Reported measurements

compound & method & spin-orbit splitting of the valence band [eV] \\
\hline
GaP & experiment & 0.1 \\
CuGaS2 (I-42d, chalcopyrite, from interband transitions, quasi-cubic model) & experiment & 0 \\
GaP (F-43m, zincblende, 1.6 to 25 K) & experiment & 0.082 \\
InP (zinc blende) & experiment & 0.11 \\
AgInSe2 (I-42d, chalcopyrite, from interband transitions, quasi-cubic model) & experiment & 0.3 \\
CdTe (determined from measurements on (Cd,Mn)Te) & experiment & 0.948 \\
CdTe (F-43m, zincblende, approximate) & experiment & 0.95 \\
InAs (F-43m, zincblende, low temperature) & experiment & 0.38 \\
ZnTe & experiment & 0.98 \\
Ga0.5In0.5As & experiment & 0.33 \\
AgCl (film, from direct-exciton peak splitting) & experiment & 0.1 \\
KCl & experiment & 0.11 \\
GaP (zincblende, 300 K) & experiment & 0.08 \\
InAs (2 K) & experiment & 0.37 \\
GaAs (F-43m, zincblende, 4.2 K) & experiment & 0.341 \\
CuInS2 (I-42d, chalcopyrite, from interband transitions, quasi-cubic model) & experiment & -0.02 \\